CdSe (for Cd-Se) | measured | bond length 2.621 Å
PdCl2 (for Pd-Cl) | measured | bond length 2.31 Å